In the laboratory, GaAs (film, n-type LPE layer, carriers below 1e14 cm-3, approximate, Hall, 298 K) shows an electron mobility of 8000 cm²/(V s).

In the laboratory, ZnO (film, sputtered polycrystalline film, limited by crystallite boundary scattering, Hall) shows an electron mobility of 0.4 cm²/(V s).